Laboratory data

formula, source, unit cell
In2Mo6Te6 (P63/m), lab-measured, a = 9.38 Å
Fe3O4, lab-measured, a = 8.4 Å
"Fe0.885S (P63/mmc, pyrrhotite, defect niccolite type, 301 K)", lab-measured, "a = 3.44 Å, c = 5.71 Å"
"Pa (I4/mmm, α, 298 K)", lab-measured, "a = 3.92 Å, c = 3.23 Å"
"La0.28Pt0.72 (Fd-3m, C15)", lab-measured, a = 7.72 Å
MnSiO3 (rhodonite), lab-measured, "a = 7.68 Å, b = 11.82 Å, c = 6.71 Å"
NdP5O14 (type I), lab-measured, "a = 13.03 Å, b = 9 Å, c = 8.77 Å"
"Bi0.96Sm0.04Fe0.98Mn0.02O3 (R3c, film, hexagonal axes, nominal composition, coexisting with Pnma phase)", lab-measured, "a = 5.58 Å, c = 13.66 Å"
"ErVB4 (YCrB4 type, 298 K)", lab-measured, c = 3.46 Å
"Ag2Pb22Sb20S53 (tubulite, monoclinic)", lab-measured, "a = 4.13 Å, b = 43.1 Å, c = 27.4 Å"
"Ce0.91Ca0.09O1.91 (Fm-3m, powder, fluorite)", lab-measured, a = 5.42 Å
Fe11S12 (pyrrhotite 6C), lab-measured, "a = 6.89 Å, b = 11.95 Å, c = 34.52 Å"